Experiment gives Si a bulk modulus of 99.23 GPa.
Experiment gives Fe3C (ferromagnetic, Vinet fit) a bulk modulus of 167 GPa.
Experiment gives GaAs (undoped) a bulk modulus of 78 GPa.
Experiment gives Ta (isothermal, 298 K) a bulk modulus of 194.2 GPa.